Reported measurements

composition	static permittivity (experimental)
InN (P63mc, wurtzite, in the basal plane, 300 K)	13
Be3Al2Si6O18 (beryl, static (infinite wavelength), in the basal plane)	7.1
ZnTiO3 (ceramic, microwave frequency)	21
InAs (table mostly at 300 K)	15
HfO2 (film, 10 nm ALD film on polymer buffer)	13
CdS (film, [0001]-textured polycrystalline film, evaporated from CdCl2-doped source, slight Cd excess, along c, 298 K)	10
S (eps22, at 0.1-1 kHz, along b, 298 K)	4
SnO2 (from infrared, 10-50 um wavelength, in the basal plane, 298 K)	14
LiNbO3 (R3c, congruent composition, constant stress (unclamped), along c)	30
Mg2Al4Si5O18 (ceramic, cordierite, at 1 MHz, commercial ceramic, density 2.40 g/cm3)	5
LiTaO3 (along c, 298 K)	47
NdNbO4 (ceramic, at microwave frequency)	20
MgF2 (film, evaporated)	5
Ba3NiTa2O9 (ceramic, at microwave frequency)	23
Na2SO4(H2O)10 (P21/c, at 1 kHz)	7.9
LiGaO2 (effective value for high-frequency thickness-mode transducer, along a)	7
CuCl (cubic (-43m), high-frequency operation)	8.3
BaTiO3 (ceramic, poled)	1700
Ba3MgTa2O9 (ceramic, at microwave frequencies, two-step process, sintered 1580 C)	23
Zn2P2O7 (ceramic, α, at microwave frequencies, sintered at 875 C for 2 h)	7.5
BaTiO3 (ceramic, poled commercial ceramic)	1700
K0.38Na0.52Li0.04Nb0.86Ta0.10Sb0.04O2.97 (ceramic, at 1 MHz)	1060
Al6Si2O13 (ceramic, mullite, at 1 MHz)	6.3
MgTa1.5Nb0.5O6 (ceramic)	28